Task: give the experimental result for SiO2 (amorphous, film, thermal oxide, approximate, depends on impurity concentration, for Ga, 1373 K).
Answer: diffusion coefficient 5.3e-11 cm²/s

Task: give the experimental result for Ba0.5Sr0.5Co0.8Fe0.2O3 (perovskite, chemical diffusion, 0.02 bar O2, oxygen-deficient, for O, 973 K).
Answer: diffusion coefficient 1e-05 cm²/s

Q: What diffusion coefficient has been measured for Au0.4Ni0.6 (tracer self-diffusion in homogeneous solid solution, read from graph, for Au, 1173 K)?
A: 4.08e-10 cm²/s.

Q: What diffusion coefficient has been measured for CdS (below about 450 C, largely temperature independent, for In)?
A: 3e-14 cm²/s.

Task: give the experimental result for Si (total Fe, depth profile within about 100 nm of surface, for Fe, 703 K).
Answer: diffusion coefficient 5.7e-09 cm²/s

Q: What diffusion coefficient has been measured for Ni (for H, 358 K)?
A: 1.16e-08 cm²/s.

Task: give the experimental result for Be (analysed with instantaneous-source boundary condition, for Y, 1533 K).
Answer: diffusion coefficient 2.6e-09 cm²/s

Task: give the experimental result for Ag0.87Pd0.13 (partial (intrinsic) coefficient in chemical gradient, for Ag, 1048 K).
Answer: diffusion coefficient 3.99e-11 cm²/s

Q: What diffusion coefficient has been measured for Ag (for Cd, 1123 K)?
A: 3.4e-09 cm²/s.

Q: What diffusion coefficient has been measured for Ti (β, extrapolated to zero solute concentration, for V, 1523 K)?
A: 1.37e-08 cm²/s.

Task: give the experimental result for Si (approximate value, for As, 1373 K).
Answer: diffusion coefficient 2e-14 cm²/s

Q: What diffusion coefficient has been measured for Zn10.3Mn1.8Cu87.9 (fcc, ternary interdiffusion, main coefficient, Cu as solvent, solvent-fixed frame, for Zn, 1123 K)?
A: 1.82e-09 cm²/s.

Q: What diffusion coefficient has been measured for SiO2 (amorphous, Herasil fused quartz, for Na, 1073 K)?
A: 3.33e-06 cm²/s.

Task: give the experimental result for WO3 (amorphous, for H).
Answer: diffusion coefficient 4e-10 cm²/s

Q: What diffusion coefficient has been measured for Al2O3 (ruby, doped with 0.5 mass% Cr, for Fe, 1573 K)?
A: 3.16e-13 cm²/s.

Q: What diffusion coefficient has been measured for Ge (for Sb, 1073 K)?
A: 2e-11 cm²/s.

Task: give the experimental result for CdSe (interdiffusion, chalcogen saturated, extrapolated to pure compound, for Hg, 823 K).
Answer: diffusion coefficient 4e-12 cm²/s

Task: give the experimental result for Cu2O (oxygen pressure 0.26 atm, for O, 1371 K).
Answer: diffusion coefficient 3.6e-09 cm²/s

Task: give the experimental result for La0.95Sr0.05MnO3 (oxygen tracer diffusion, for O, 1173 K).
Answer: diffusion coefficient 2.44e-13 cm²/s

Task: give the experimental result for InSb (self-diffusion, near the melting point, for In).
Answer: diffusion coefficient 2.3e-14 cm²/s

Task: give the experimental result for Gd (α, at 90% of melting temperature, for N).
Answer: diffusion coefficient 2.2e-06 cm²/s

Q: What diffusion coefficient has been measured for Al (interdiffusion, 0.84 at.% Zn initially, for Zn, 828 K)?
A: 5e-09 cm²/s.

Q: What diffusion coefficient has been measured for Cu0.806Sb0.194 (polycrystal, δ, for Cu, 663 K)?
A: 4e-10 cm²/s.

Q: What diffusion coefficient has been measured for CdTe (interdiffusion, metal saturated, extrapolated to pure compound, for Se, 823 K)?
A: 2e-14 cm²/s.

Q: What diffusion coefficient has been measured for Cu2O (in equilibrium with 0.1 Torr oxygen, for Cu, 1073 K)?
A: 1.9e-09 cm²/s.

Task: give the experimental result for Pd (for H, 1200 K).
Answer: diffusion coefficient 0.00041 cm²/s

Q: What diffusion coefficient has been measured for LiGa (self-diffusion, Li-rich side (above about 48 at.% Li), derived from chemical diffusion, for Li, 688 K)?
A: 5e-07 cm²/s.

Task: give the experimental result for FeMn2O4 (spinel, self-diffusion, in air, for Mn, 1593 K).
Answer: diffusion coefficient 8.7e-10 cm²/s

Task: give the experimental result for Au0.025Cu0.975 (polycrystal, for Cu, 1133 K).
Answer: diffusion coefficient 2.03e-10 cm²/s

Q: What diffusion coefficient has been measured for CoFe2O4 (self-diffusion, for Co, 1453 K)?
A: 4.4e-11 cm²/s.

Task: give the experimental result for Mg (chemical diffusion, 0.01 at.% Pu, for Pu, 693 K).
Answer: diffusion coefficient 6.1e-11 cm²/s

Task: give the experimental result for C (Fd-3m, diamond, effective, deuterium from remote DC plasma, 2e16 cm-3 boron, high-pressure synthetic, for H, 673 K).
Answer: diffusion coefficient 4.7e-13 cm²/s